Laboratory data

Measurements on FeTiO3 (R-3, ilmenite, mean of octahedron, for Fe-O) yield a bond length of 2.14 Å.

By experiment, one obtains for Sr2CuF6 (P-4b2, powder, shortest, Sr(1) site, for Sr-F) a bond length of 2.42 Å.

Measurements on MgSiO3 (perovskite, mean over octahedral Si site, for Si-O, 298 K) yield a bond length of 1.792 Å.

By experiment, one obtains for Ca(OH)2 (portlandite, for Ca-O) a bond length of 2.371 Å.

Measurements on CuGaTe2 (I-42d, chalcopyrite, for Ga-Te) yield a bond length of 2.58 Å.

Measurements on KCl (Fm-3m, NaCl type, for K-Cl) yield a bond length of 3.14 Å.

Measurements on Mg3NF3 (Pm-3m, powder, cubic, for Mg-N) yield a bond length of 2.108 Å.

By experiment, one obtains for SbCl5 (equatorial bond, for Sb-Cl) a bond length of 2.29 Å.